Measurements on O2Mn2F9 (C2/c, within dioxygenyl cation, for O-O, 123 K) yield a bond length of 1.1 Å. Measurements on Ru (P63/mmc, hcp, for Ru-Ru) yield a bond length of 2.67 Å. Measurements on K (Im-3m, bcc, for K-K, 78 K) yield a bond length of 4.554 Å. Measurements on KH3(SeO4)2 (HSeO4 group, O acting as H-bond acceptor, for Se-O) yield a bond length of 1.626 Å. By experiment, one obtains for CuF2(H2O)2 (shortest bonds of distorted octahedron, for Cu-O) a bond length of 1.94 Å. By experiment, one obtains for YVO4 (I41/amd, zircon type, shorter of two sets of four M-O distances, for Y-O) a bond length of 2.29 Å. Measurements on BeSO4(H2O)4 (water O-H, H-bond O...O 2.684 A, for O-H) yield a bond length of 0.971 Å. Measurements on SrO (for Sr-O) yield a bond length of 2.585 Å.